AlN (adamantine, Hall, 300 K) by measurement -> hole mobility 14 cm²/(V s)
GaAs (film, 6.2e+14 carriers per cm³, p-type, undoped epitaxial layer, 293 K) by measurement -> hole mobility 364 cm²/(V s)
GaAs (1.9e+16 carriers per cm³, p-type, neutron transmutation doped, compensated, annealed 830 C, Hall, 298 K) by measurement -> hole mobility 337 cm²/(V s)
GaAs (F-43m, zincblende, low-doping limit or highest achieved, 300 K) by measurement -> hole mobility 450 cm²/(V s)